As measured, Sb2S0.9Se2.1 is found to have a unit cell of a = 11.687 Å, b = 3.938 Å, c = 11.54 Å.

As measured, BPO4 (H0_7 type) is found to have a unit cell of a = 4.341 Å, c = 6.653 Å.